{"formula": "CdSiP2 (I-42d, chalcopyrite)", "source": "lab-measured", "thermal conductivity [W/(m K)]": 13.6}